[lab-measured] GaN: piezoelectric coefficient e15 = -0.3 C/m²